Values from experiment

Experiment gives CdS (P63mc, at 625 nm, hexagonal (greenockite), along c) a refractive index of 2.478. Experiments find that GaP (at 633 nm) has a refractive index of 3.32. Experiments find that Ca3Mg3(UO2)2(CO3)6(OH)4(H2O)18 (at 589 nm, rabbittite) has a refractive index of 1.508. Experiments find that EuCl3(H2O)6 (at 589 nm, least principal value) has a refractive index of 1.57. Experiment gives AgCl (at 589 nm) a refractive index of 2.0611. Experiments find that KCl (at 10600 nm) has a refractive index of 1.45. Experiments find that CeO2 (film, approximate) has a refractive index of 2.25. Experiment gives Nb2O5 (film, at 632.8 nm) a refractive index of 2.174.